By experiment, one obtains for Pm (293 K) a density of 7.2 g/cm³.
Measurements on NH4Cr(SO4)2(H2O)12 (cubic) yield a density of 1.7 g/cm³.
Measurements on Yb (Im-3m, β, bcc, high-temperature phase) yield a density of 6.5 g/cm³.
Measurements on KCl0.422Br0.578 (cubic, 298 K) yield a density of 2.5 g/cm³.
Measurements on NiO yield a density of 6.8 g/cm³.
By experiment, one obtains for Na3Ca3AlP4 (hexagonal, 200 K) a density of 2.2 g/cm³.
By experiment, one obtains for Mg2SiO4 (forsterite, cobalt-doped) a density of 3.3 g/cm³.
By experiment, one obtains for As2O3 (cubic) a density of 3.9 g/cm³.
By experiment, one obtains for CaCO3(H2O) a density of 2.4 g/cm³.
Measurements on Ni2SiO4 (olivine, 298 K) yield a density of 4.9 g/cm³.
Measurements on Cd3Pb2(SeO3)4I2(H2O) (monoclinic, calculated from X-ray cell) yield a density of 5.7 g/cm³.
By experiment, one obtains for K2Zn3(SeO3)4 (C2/c, calculated from X-ray cell) a density of 3.9 g/cm³.